Measured properties

composition	density (lab-measured) [g/cm³]
LuH2 (Fm-3m, fluorite)	9.22
KAlSi3O8 (microcline, natural amazonite, contains some Rb and Cs)	2.56